Experimental results

Task: give the experimental result for UPdGa5 (P4/mmm, HoCoGa5 type).
Answer: magnetic order antiferromagnetic

Q: What magnetic order has been measured for RbNiF3?
A: ferrimagnetic.

Q: What magnetic order has been measured for Pr0.65Sr0.3Ca0.05MnO3 (Pnma, polycrystal, orthorhombic perovskite)?
A: ferromagnetic.

Q: What magnetic order has been measured for NiS (P63/mmc, NiAs type (B8_1), quenched metastable phase)?
A: antiferromagnetic.